composition	melting point (experimental) [°C]
P4S10	290
As2Se3	380
In3As2S3Se3 (congruent)	745
CdCl2 (hexagonal)	568
PuBr3	680
Zn(NH3)2Cl2	211
Na2SO4 (Fddd, thenardite)	885
Ti2Sn (incongruent, peritectic)	1552
PuFO (fcc)	1637
Au (IPTS 1948 scale, 1 atm)	1063
Te	452.5
K2Mg2(SO4)3	927
Mg(VO3)2	760
Mo2Zr	1822
VSi2 (P6222, C40)	1650
Pt0.892Rh0.108 (Pt-6 wt% Rh alloy)	1826
FeO (Fm-3m, rock salt, typically iron-deficient Fe0.90O to Fe0.96O)	1369
VCl4	-20.5
KGaGe3O8 (C2/m, powder, C2/m feldspar)	1005
Cu (coarsely rounded value)	1100
Rb2BaCl4 (incongruent)	638
FeAs	1030
Nd2Ge3Se9 (incongruent)	700
NaV6O15 (beta sodium vanadyl vanadate)	659